compound & method & electron mass [m_e] \\
\hline
GaN (P63mc, wurtzite, in the basal plane) & experiment & 0.2 \\
GaAs (Gamma valley, recommended value) & experiment & 0.063 \\